Reported measurements

compound & method & activation energy of ionic conduction [eV] \\
\hline
La0.8Tb0.2NbO4 (I41/a, ceramic, tetragonal scheelite, total conductivity (grain plus grain boundary), wet air, above 500 C, from ln(sigma T), for H) & experiment & 0.59 \\
Rb4Cu16I7Cl13 (for Cu) & experiment & 0.07 \\
GaBr3 (polycrystal, 353 to 373 K) & experiment & 0.52 \\
La0.8Sr0.2Ga0.8Mg0.2O2.8 (perovskite, extrinsic, acceptor-doped, for O) & experiment & 1.15 \\
Pb0.75Sb0.25F2.25 (for F) & experiment & 0.34 \\
La9SmSi6O27 (P63/m, ceramic, apatite, total conductivity including grain boundaries, from sigma*T Arrhenius fit, for O) & experiment & 0.82 \\
La10Si5.8Mg0.2O26.8 (apatite, for O) & experiment & 0.43 \\
Ce0.9Sm0.1O1.95 (for O) & experiment & 0.628 \\
PbF2 (β, for F) & experiment & 0.48 \\
SiO2 (amorphous, film, from ion drift mobility, thermal oxide, for Na) & experiment & 0.44 \\
BaF2 (Dy3+-doped, interstitial F- migration, for F) & experiment & 0.973 \\
LiI (polycrystal, for Li) & experiment & 0.43 \\
TlCl (from fit of sigma times T, 648 to 698 K) & experiment & 0.87 \\
PbF2 (Fm-3m, β, fluorite, quenched from 920 K, disordered anion sublattice, for F, 300 K) & experiment & 0.4 \\
AgCl (interstitial contribution, from sigma times T, for Ag, 433 to 653 K) & experiment & 0.78 \\
LiH (from Arrhenius fit of conductivity (not conductivity times T), 710 K to melting point, temperatures corrected) & experiment & 1.82 \\
Ag2Se (polycrystal, β, ionic part of conductivity, for Ag, 373 to 403 K) & experiment & 0.39 \\
NaCl (intrinsic, from sigma T, for Na) & experiment & 2.06 \\
Li6PS5Br (F-43m, polycrystal, argyrodite, annealed after ball milling, for Li) & experiment & 0.17 \\
KI (extrinsic, low-temperature range, 493 to 673 K) & experiment & 0.8531 \\
SrCl2 (from sigma T fit, 923 to 1053 K) & experiment & 3.2 \\
LiI (low-temperature range, from ln(sigma) vs 1/T, 303 to 423 K) & experiment & 0.3645 \\
Na3AsS4 (for Na) & experiment & 0.341 \\
Pb(Zn0.3333Nb0.6667)0.2Zr0.4Ti0.4O3 (ceramic, from relaxation time, attributed to doubly ionised oxygen vacancies, for O) & experiment & 1.53 \\
Li3PS4 (β, crystalline, synthesised in acetonitrile, for Li) & experiment & 0.36 \\
CsI (753 to 868 K) & experiment & 1.43 \\
La9GdSi6O27 (P63/m, ceramic, apatite, total conductivity, from Arrhenius plot of sigma T, for O) & experiment & 0.87 \\
KBO2 (superionic high-temperature region, from log(sigma_i T) vs 1/T, 960 to 1120 K) & experiment & 0.4 \\
CuI (α, for Cu) & experiment & 0.2 \\
KF (intrinsic) & experiment & 2.35 \\
PbF2 (Fm-3m, fluorite, extrinsic, for F) & experiment & 0.32 \\
LiBr (extrinsic, low-temperature range) & experiment & 0.31 \\